[lab-measured] TlBr (at 1 MHz, 298 K): static permittivity = 30.3
[lab-measured] NaCl (halite, at MHz frequencies): static permittivity = 5.9